{"formula": "K2S2O6 (for S-S)", "source": "measured", "bond length [Å]": 2.14}
{"formula": "Fe2Si2O6 (P21/c, primitive clinopyroxene (clinoferrosilite), mean of 6, M1 site, for Fe-O)", "source": "measured", "bond length [Å]": 2.137}